Measured properties

Researchers measured Ge and found that its shear modulus is 55 GPa.

When Sn (tetragonal, 298 K) is measured, the shear modulus is 18 GPa.

Researchers measured SiO2 (quartz) and found that its shear modulus is 46 GPa.

When CaWO4 (tetragonal, Hill average of single-crystal elastic constants, 293 K) is measured, the shear modulus is 37 GPa.

When Zr(Mo0.5Fe0.5)2 (P63/mmc, polycrystal, C14 Laves, corrected for porosity) is measured, the shear modulus is 56 GPa.

Researchers measured Al23O27N5 (ceramic) and found that its shear modulus is 123 GPa.

When Co2SiO4 (olivine, Hill average of single-crystal constants, 298 K) is measured, the shear modulus is 62 GPa.

Researchers measured ZnS (polycrystal, cubic, polycrystal average from single-crystal data, 293 K) and found that its shear modulus is 33 GPa.

When Si is measured, the shear modulus is 71 GPa.

Researchers measured Au (fcc) and found that its shear modulus is 28 GPa.

When Au is measured, the shear modulus is 26 GPa.

Researchers measured Cr2O3 (eskolaite, isotropic average, 298 K) and found that its shear modulus is 123 GPa.

When Mg (hcp, maximum over crystal directions) is measured, the shear modulus is 18 GPa.

Researchers measured Pd64Ni16P20 (amorphous) and found that its shear modulus is 33 GPa.

When Y2O3 (cubic) is measured, the shear modulus is 66 GPa.

Researchers measured B4C (ceramic, density 2.50 g/cm3) and found that its shear modulus is 185 GPa.

When Zr (average of experimental values, 298 K) is measured, the shear modulus is 35 GPa.

Researchers measured KAlSi3O8 (microcline, literature value used as rock-model input) and found that its shear modulus is 27 GPa.

When HfB2 (ceramic) is measured, the shear modulus is 223 GPa.

Researchers measured KNiF3 (Pm-3m, perovskite, Hill average of measured single-crystal constants, 298 K) and found that its shear modulus is 46 GPa.

Researchers measured ZnS (sphalerite, isotropic polycrystalline average) and found that its shear modulus is 32 GPa.

Researchers measured CaMgSi2O6 (diopside, Hill average from single-crystal elastic constants, 298 K) and found that its shear modulus is 67 GPa.

When SiO2 (amorphous) is measured, the shear modulus is 31 GPa.

When Sm0.20Y0.80S (Fm-3m, NaCl type, along [110]) is measured, the shear modulus is 45 GPa.